Experimental results

Experiments find that Fe2NiSe4 (powder, Cr3S4 type) has a monoclinic angle β of 91.7 °.
Experiments find that K0.66Sn4.82Bi11.18Se22 has a monoclinic angle β of 99.249 °.
Experiments find that Ga3As4S3Se6 (monoclinic) has a monoclinic angle β of 97 °.
Experiment gives Sn2P2S6 (ferroelectric, monoclinic Pn, Pn cell setting, 298 K) a monoclinic angle β of 91.15 °.